Measurements on CdCO3 (R-3c, calcite type, for Cd-O) yield a bond length of 2.3 Å. Measurements on In2CoS4 (spinel, for In-S) yield a bond length of 2.5 Å.